Measured properties

When SiC (β, 298.15 K) is measured, the heat capacity is 26.8 J/(mol K).
Researchers measured MgSiO3 (enstatite, 298 K) and found that its heat capacity is 81.84 J/(mol K).
Researchers measured Pb (approximate, at ordinary temperatures) and found that its heat capacity is 26.9 J/(mol K).
When Cr4C (Fm-3m, D8_4 (cubic chromium carbide, usually called Cr23C6), 298 K) is measured, the heat capacity is 108.29 J/(mol K).
Researchers measured Mg2SiO4 (298 K) and found that its heat capacity is 118.5 J/(mol K).
When Ti (P63/mmc, α (hcp, A3), 298.15 K) is measured, the heat capacity is 25.238 J/(mol K).
When KIO3 (P1, triclinic, 298 K) is measured, the heat capacity is 106.4 J/(mol K).
Researchers measured AgBr (face centered cubic) and found that its heat capacity is 54.8 J/(mol K).
When CdBr2 (298 K) is measured, the heat capacity is 76.7 J/(mol K).
When Sn (white tin, 298 K) is measured, the heat capacity is 26.32 J/(mol K).
Researchers measured Fe0.8786Si0.1214 (6.5 wt% Si silicon steel, 304 K) and found that its heat capacity is 28.1 J/(mol K).
When U0.8Pu0.2N (300 K) is measured, the heat capacity is 48.34 J/(mol K).